- CaS (Fm-3m, NaCl structure, 298 K): linear thermal expansion coefficient (experimental) 11.4 10⁻⁶/K